Measured properties

Task: give the experimental result for MgFe2O4 (Fd-3m, spinel).
Answer: saturation magnetisation 0.14 T

Task: give the experimental result for Ni0.777Fe0.223 (γ, 78.5 wt% Ni permalloy).
Answer: saturation magnetisation 1.1 T

Q: What saturation magnetisation has been measured for NdFeO3 (orthoferrite, weak net moment of canted antiferromagnet)?
A: 0.0062 T.

Q: What saturation magnetisation has been measured for Co90Zr9Cr1 (film)?
A: 1.4 T.

Task: give the experimental result for Fe0.3Co0.7 (Im-3m, bcc).
Answer: saturation magnetisation 2.3 T

Q: What saturation magnetisation has been measured for Li0.5Fe2.5O4 (spinel, varies with cation ordering, 298 K)?
A: 0.39 T.

Q: What saturation magnetisation has been measured for Fe0.5Co0.5 (nominal 50:50, 300 K)?
A: 2.5 T.

Task: give the experimental result for BaSc0.3Fe11.7O19 (film, magnetoplumbite, grown at 20 mTorr O2).
Answer: saturation magnetisation 0.4 T